Laboratory data

Researchers measured BaZnO2 (P3121, hexagonal, distorted low-quartz type, for Zn-O) and found that its bond length is 1.92 Å.
When LaB2C2 (P-42c, powder, tetragonal, for La-C) is measured, the bond length is 2.831 Å.
When Er (P63/mmc, hcp, for Er-Er, 298 K) is measured, the bond length is 3.468 Å.
Researchers measured K7Mn2O(CN)11 (bridging Mn-O-Mn, for Mn-O) and found that its bond length is 1.723 Å.
Researchers measured Au0.5Ni0.5 (powder, fcc, mean over all atom pairs, disordered solid solution) and found that its bond length is 2.7 Å.
When La (to 6 neighbours in same close-packed layer, for La-La, 298 K) is measured, the bond length is 3.774 Å.
When CaTiSiO5 (sphene, mean of 7 bonds, for Ca-O) is measured, the bond length is 2.45 Å.
When KN3 (body-centred tetragonal, within azide ion, for N-N) is measured, the bond length is 1.16 Å.